Reported measurements

Experiment gives Al2O3 (film, magnetron-sputtered coating on stainless steel, low crystallinity) an indentation hardness of 9.7 GPa.